compound & method & Young's modulus [GPa] \\
\hline
PbTe (from measured sound speeds, 300 K) & experiment & 54.1 \\